formula & method & defect level below the conduction band [eV] \\
\hline
Ge (substitutional, acceptor 2-/3-, apparent activation energy, for Cr) & experiment & 0.364 \\